Values from experiment

[measured] Te (mean over 0-100 C, 273 to 373 K): heat capacity = 25.6 J/(mol K)
[measured] KBO2 (298.15 K): heat capacity = 66.7 J/(mol K)
[measured] NiO (298 K): heat capacity = 44.28 J/(mol K)
[measured] SiO2 (amorphous, 293 K): heat capacity = 42.6 J/(mol K)
[measured] Al2O3 (α, 298 K): heat capacity = 79 J/(mol K)
[measured] Na (mean over 0-100 C, 273 to 373 K): heat capacity = 28 J/(mol K)
[measured] MgO (cubic, 311 K): heat capacity = 37 J/(mol K)
[measured] BN (298 K): heat capacity = 19.72 J/(mol K)
[measured] NaO2 (92.5% pure sample, corrected for impurities, 296.46 K): heat capacity = 72.09 J/(mol K)
[measured] SiC (hexagonal, 298 K): heat capacity = 26.7 J/(mol K)
[measured] CoO (298 K): heat capacity = 55.31 J/(mol K)
[measured] Hf (P63/mmc, hcp, 298 K): heat capacity = 25.88 J/(mol K)
[measured] Cu (oxygen-free grade, 298 K): heat capacity = 24.5 J/(mol K)
[measured] BeSO4(H2O)2 (298 K): heat capacity = 152.8 J/(mol K)
[measured] Al (99.5% Al, 293 K): heat capacity = 24.8 J/(mol K)
[measured] Ni (at 273 or 293 K): heat capacity = 25.8 J/(mol K)